Laboratory data

Researchers measured Ag3Pb2Sb3S8 (diaphorite, orthorhombic) and found that its unit cell is c = 5.95 Å. When BrF5 is measured, the unit cell is a = 6.422 Å, b = 7.245 Å, c = 7.846 Å. When Cd (P63/mmc, hcp, 298 K) is measured, the unit cell is a = 2.98 Å, c = 5.63 Å. When LaBa2Cu3O7 (orthorhombic 1-2-3) is measured, the unit cell is a = 3.885 Å, b = 3.938 Å, c = 11.817 Å. Researchers measured Na2S (cubic high-temperature form, form obtained at high temperature, approximate cell) and found that its unit cell is a = 11.29 Å. When BaGa2Ge2O8 (feldspar) is measured, the unit cell is a = 8.898 Å, b = 13.528 Å, c = 14.906 Å. When Y3Ni13B2 (P6/mmm, 298 K) is measured, the unit cell is a = 4.942 Å. When K2Mo6Se6 (P63/m) is measured, the unit cell is c = 4.501 Å.